Reported measurements

compound & method & Néel temperature [K] \\
\hline
Mn3SnN (perovskite) & experiment & 475 \\
UPdIn (onset of incommensurate sinusoidally modulated order) & experiment & 20 \\
Cu0.90V2O5 (Cm, ε, monoclinic, approximate) & experiment & 125 \\
CeC2 (I4/mmm, CaC2 type) & experiment & 33 \\
Yb2O2S (approximate) & experiment & 3 \\
NdMg3 (Fm-3m, DO3) & experiment & 6.2 \\
Pd2MnIn (L2_1/B2, slow-cooled) & experiment & 142 \\
Pb3Fe2WO9 (cubic perovskite-related) & experiment & 363 \\
Co0.67Mg0.33O & experiment & 155 \\
CsNiBr3 (lower of two transitions) & experiment & 11.75 \\
O2 (monoclinic) & experiment & 24 \\
UNi2Al3 (incommensurate order) & experiment & 4.6 \\
EuSe & experiment & 4.48 \\
Ti6O11 (approximate) & experiment & 130 \\
SrMnO3 (Pm-3m, cubic perovskite, G-type, approximate) & experiment & 240 \\
Bi0.57Sr0.4Nd0.03FeO3 (nanocrystalline, crystallites 13-26 nm) & experiment & 610 \\
GdH2 (Fm-3m, β, CaF2 type) & experiment & 21 \\
La2CuO3.97 (Cmce, powder, orthorhombic (Cmca), approximate, oxygen deficiency y about 0.03) & experiment & 300 \\
CoSO4 (β, CuSO4 type) & experiment & 12 \\
La0.88MnO2.82 (orthorhombic (O')) & experiment & 140 \\
FePS3 (approximate, bulk to monolayer flakes) & experiment & 118 \\
MnCl2(H2O)2 & experiment & 6.9 \\
BaFeF4 & experiment & 54.2 \\
Dy0.3Er0.7CrO3 (weak ferromagnetism below TN) & experiment & 127 \\